formula	density (measured) [g/cm³]
CoSO4(H2O)7	1.92
Ti2O3 (trigonal)	4.49
SrMg0.5U0.5O3 (perovskite, from unit-cell volume)	6.449
SnI4 (273 K)	4.47
TlGa(SO4)2(H2O)12 (alum)	2.477
HKMg2B12O16(OH)10(H2O)4 (C2/c, kaliborite, measured specific gravity)	2.116
ThO2 (298 K)	9.86
Sm(NO3)3(H2O)6 (P-1)	2.375
Cd(BrO3)2(H2O) (orthorhombic, 298 K)	3.758
CaSO4(H2O)2 (gypsum, pigment, from specific gravity)	2.36
LaN (cubic, theoretical (fully dense) density)	6.85
SrO (Fm-3m, rock-salt)	5.1
U (β, 935 K)	18.172
(NH4)2S2O3 (monoclinic)	1.68
MnO2 (α)	4.21
BaMn2FeO(Si2O7)(OH) (orthoericssonite, measured specific gravity)	4.21
CoPtBr6(H2O)12	2.762
Th2N2Sb (I4/mmm, (Na0.25Bi0.75)2O2Cl type)	9.17
S (273 K)	2.03
Cr (printed as specific gravity, 293 K)	7.1
In2I4 (298 K)	4.7
KMg2H(B6O8(OH)5)2(H2O)4 (kaliborite)	2.1
U (238U)	18.9
BeAl2O4 (chrysoberyl, from specific gravity)	3.75
FeCr2O4 (chromite)	5
Ca2Mg5Si8O22(OH)2 (tremolite)	3.1
CaPd(OH)6 (P-31c, X-ray density)	3.22
HfN (Fm-3m, NaCl type, X-ray density)	13.8
RbHf2(PO4)3 (X-ray density)	4.62
Mn (gamma)	7.21
BaBr2	4.79
TiO2 (P42/mnm, rutile, specific gravity of natural mineral)	4.2